Experiment gives CsLaS2 (R-3m, α-NaFeO2 type) a unit cell of a = 4.306 Å, c = 24.08 Å. Experiments find that Na11Sn2PS12 (tetragonal, 373 K) has a unit cell of a = 13.677 Å, c = 27.335 Å. Experiments find that Cu3(MoO4)2(OH)2 (lindgrenite) has a unit cell of a = 5.394 Å, b = 14.023 Å, c = 5.608 Å. Experiments find that NdMn2Si2 (I4/mmm, powder, ThCr2Si2 type) has a unit cell of a = 4.015 Å, c = 10.542 Å. Experiments find that Bi2Mn4O10 has a unit cell of c = 5.75 Å. Experiment gives Fe(NH3)6(ClO4)2 (J1_1 type) a unit cell of a = 11.54 Å. Experiment gives K4Nb6O17 (orthorhombic, lamellar, P21nb setting) a unit cell of a = 7.83 Å, b = 33.21 Å, c = 6.46 Å. Experiment gives Cd3N2 (anti-Tl2O3 type) a unit cell of a = 10.79 Å.